{"formula": "CuSO4 (at 589 nm, chalcocyanite, greatest principal value)", "source": "measured", "refractive index": 1.739}
{"formula": "CaCO3 (at 589 nm, calcite, in the basal plane)", "source": "measured", "refractive index": 1.66}
{"formula": "Ge (at 619 nm, bulk sample)", "source": "measured", "refractive index": 5.3}
{"formula": "CaCl2 (Pnnm, at 589 nm, C35, middle principal value)", "source": "measured", "refractive index": 1.605}
{"formula": "Pb2(UO2)3(PO4)2(OH)4(H2O)3 (at 589 nm, dumontite, greatest principal value)", "source": "measured", "refractive index": 1.89}
{"formula": "CaB2O2(OH)4 (at 589 nm, vimsite, middle principal value)", "source": "measured", "refractive index": 1.614}
{"formula": "U(SO4)2(H2O)8 (at 589 nm, greatest principal value)", "source": "measured", "refractive index": 1.58}
{"formula": "Te (film, approximate, at midpoint of transparency range)", "source": "measured", "refractive index": 4.8}
{"formula": "Na3VO4(H2O)10 (at 671 nm)", "source": "measured", "refractive index": 1.5244}
{"formula": "K3Li2Nb5O15 (at 1064 nm, tetragonal tungsten bronze, in the basal plane)", "source": "measured", "refractive index": 2.208}
{"formula": "NaB3O5(H2O)2 (at 589 nm, ameghinite, middle principal value)", "source": "measured", "refractive index": 1.528}
{"formula": "CaFeSi2O6 (C2/c, at 589 nm, hedenbergite, greatest principal value)", "source": "measured", "refractive index": 1.755}
{"formula": "Fe2O3 (R-3c, hematite)", "source": "measured", "refractive index": 3.15}
{"formula": "CuSO4 (at 589 nm, chalcocyanite, least principal value)", "source": "measured", "refractive index": 1.724}
{"formula": "NaCl (visible light, 298 K)", "source": "measured", "refractive index": 1.54}
{"formula": "Zn2SiO4 (at 589 nm, willemite, single value listed)", "source": "measured", "refractive index": 1.69}